formula & method & defect level below the conduction band [meV] \\
\hline
GaP (donor, P site, for S, 20 K) & experiment & 107 \\
Si (donor, 1s(A1) ground state, for Sb) & experiment & 42.51 \\
GaP (donor, P site, for S) & experiment & 107 \\
CuInS2 (film, donor, for S vacancy) & experiment & 44 \\
SiC (P63mc, 6H, donor, hexagonal site, for N, 9 K) & experiment & 77 \\
SiC (P63mc, 4H, donor, dopant activation energy, ion-implanted, for N) & experiment & 50 \\
GaAs (donor, for Si) & experiment & 6 \\
AlN (film, donor, Si-doped sample B, ND 8.8e18 cm-3, for Si) & experiment & 238 \\
SiC (P63mc, 6H, donor, cubic site k2, for N) & experiment & 145 \\
ZnO (donor, for H) & experiment & 35 \\
Si (donor, excited state 1s(E), for Sb) & experiment & 30.5 \\
GaP (donor, for Sn) & experiment & 65.5 \\